Ba3Si6O12N2 is an insulator. Its bandgap is approximately 5.25 eV.

The bandgap of Ag2CO3 is 2.5 eV.